Measured properties

Experiment gives SiO2 (amorphous, film, laser-CVD film deposited at 520 K) a refractive index of 1.5.

Experiments find that BO(OH) (at 589 nm) has a refractive index of 1.6.

Experiment gives BaTiO3 (at 633 nm, along c) a refractive index of 2.3.

Experiments find that FeO(OH) (Pnma, at 589 nm, goethite, middle principal value) has a refractive index of 2.4.